Laboratory data

formula, source, bulk modulus [GPa]
Al (fcc), measured, 82
"Mg2SiO4 (isothermal, 700 K)", measured, 118.6